Reported measurements

- EuCl3(H2O)6 (at 589.3 nm, monoclinic, greatest principal value): refractive index (measured) 1.5816
- CaCO3 (powder, chalk): refractive index (measured) 1.6
- Al2SiO5 (at 589 nm, andalusite, pure, Fe-free end, least principal value): refractive index (measured) 1.629
- CsK2Sb (at 405 nm): refractive index (measured) 2.34
- CuBr (at 435.8 nm): refractive index (measured) 2.3365
- YAlO3 (distorted perovskite, along a): refractive index (measured) 1.97
- BaB2O4 (at 1014 nm, along c): refractive index (measured) 1.5433
- Be3Al2Si6O18 (at 589 nm, beryl, hydrothermal synthetic emerald, in the basal plane): refractive index (measured) 1.576
- LiH2PO3 (at 644 nm, least principal value): refractive index (measured) 1.535
- Ho2O3 (at 589 nm, B-type): refractive index (measured) 2.03
- BeAl2O4 (at 589 nm, chrysoberyl, synthetic alexandrite, flux-grown, Cr-doped, least principal value): refractive index (measured) 1.746
- C (diamond, visible light): refractive index (measured) 2.41